Laboratory data

| compound | superconducting temperature [K], experimental |
|---|---|
| MgB2 (film, onset, zero field, thick film on YSZ heat treated at 600 C, zero resistance only at 20.8 K) | 37.7 |
| TlBa2Ca2Cu3O9 (Tl-1223, optimally doped) | 124 |
| SrAuSi3 (I4mm, polycrystal, BaNiSn3 type, zero field; sample made under high pressure) | 1.6 |
| YBa2(Cu0.985Fe0.015)3O7 (orthorhombic, oxygen content 7-delta) | 91.8 |
| TlBa2Ca2Cu3O9 (nominal ideal oxygen content) | 116 |
| HgBa2CaCu2O6.5 (nominal composition) | 128 |
| Mo23.75Re23.75Ru23.75Rh23.75Ti5 (P63/mmc, hcp) | 3.6 |
| LiFeAs | 18 |
| YbMo6Se8 (R-3, Chevrel phase, rhombohedral) | 5.8 |
| Mo0.8Rh0.2 (bcc) | 8.2 |
| LaGe2 (orthorhombic, distorted) | 2.2 |
| Os | 0.66 |
| Ti0.85Ir0.15 (bcc, homogenized at 1400 C) | 1.7 |
| Pb2Rh (I4/mcm, C16) | 2.66 |
| YBa2Cu3O7 (zero resistance) | 94 |
| Y0.4Ba0.6CuO2.22 (onset) | 91.7 |
| Ba2Sr2Cu4O8 (film, onset, epitaxial on SrTiO3, unspecified excess oxygen) | 70 |
| Bi2Pb0.3Sr2Ca2Cu3O10.2347 (ceramic, Bi-2223, orthorhombic, nominal composition, sample 80% Bi-2223 with Bi-2212, sintered at 830 C) | 112 |
| DyNi2B2C | 6.2 |
| Tl0.6Pb0.2Bi0.2Sr1.8Ba0.2Ca2Cu3O9 (P4/mmm, ceramic, Tl-1223, as-synthesized, diamagnetic onset, nominal composition) | 115 |
| NbRuSi (TiFeSi type, oI36) | 2.65 |
| HgBa2CuO4 (Hg1201) | 94 |
| MoIr (atomically disordered) | 1.85 |
| YBa2Cu3O7 (film, Tc0, film on Pt buffer layer on MgO) | 91 |
| RhNb | 4.1 |
| Bi2Sr2Ca3Cu4O12 (2234, approximate value) | 90 |
| Nb0.85Ti0.15N0.82C0.028 (Fm-3m, B1 (NaCl), onset; metal ratio nominal, N and C contents analysed) | 16.6 |
| Rh2Sr | 6.2 |
| TlBa2Ca0.8Y0.2Cu2O7 (ceramic) | 103 |
| TlCaBa2Cu2O7 (Tl-1122, tetragonal, average for as-grown crystals; nominal oxygen content, not determined) | 107 |
| YBa2Cu3O7 (film, epitaxial on NdGaO3, Y:Ba:Cu 1:1.6:1.4 in precursor solution) | 89.8 |
| Os2Sc (C14) | 4.6 |